Values from experiment

NaAl11O17 (Na-β-Al2O3, hexagonal) by measurement -> density 3.25 g/cm³
YbFeO3 (Pnma, X-ray density) by measurement -> density 8.353 g/cm³
NaIO4 (I41/a, scheelite type, X-ray density) by measurement -> density 4.174 g/cm³
Na2Mn(SO4)2(H2O)2 (P21/c, directly measured density) by measurement -> density 2.741 g/cm³
Gd2S3 (Pnma, experimental density) by measurement -> density 6.14 g/cm³
Au0.809Ag0.052Cu0.139 (22 karat alloy, converted from wt%) by measurement -> density 17.8 g/cm³
KBr (Fm-3m, rock salt, X-ray density, 298 K) by measurement -> density 2.744 g/cm³
Be3Al2Si6O18 (beryl, aquamarine variety) by measurement -> density 2.72 g/cm³
Zn2Fe(PO4)2(H2O)4 (phosphophyllite) by measurement -> density 3.1 g/cm³
KPdPO4 (cubic, calculated from X-ray cell) by measurement -> density 3.5 g/cm³
Ho4GaSbS9 (orthorhombic, calculated from X-ray cell) by measurement -> density 5.874 g/cm³
PrFe10Mo2 (I4/mmm, ThMn12 type, theoretical density from lattice constants) by measurement -> density 8.2584 g/cm³
Sn by measurement -> density 7.27 g/cm³
MnTiO3 (R-3, pyrophanite (ilmenite type), from unit cell) by measurement -> density 4.603 g/cm³
CsCuZnS2 (calculated from X-ray cell) by measurement -> density 4.78 g/cm³
MnO (Fm-3m, halite) by measurement -> density 5.37 g/cm³
LiGaO2 by measurement -> density 4.19 g/cm³
Ni3S4 (Fd-3m, polydymite) by measurement -> density 4.81 g/cm³
KPO3 by measurement -> density 2.392 g/cm³
Mg4Si6O15(OH)2(H2O)6 (Pnna, sepiolite, calculated from X-ray cell) by measurement -> density 2.25 g/cm³
Al2(OH)3PO4 (C2/m, augelite) by measurement -> density 2.705 g/cm³
PbCu3(VO4)2Cl2 (Ibam, leningradite, calculated from X-ray cell) by measurement -> density 4.97 g/cm³
Ag3SbS3 (P21/c, pyrostilpnite, measured specific gravity) by measurement -> density 5.94 g/cm³
Pt (initial density of shock-compression sample) by measurement -> density 21.4 g/cm³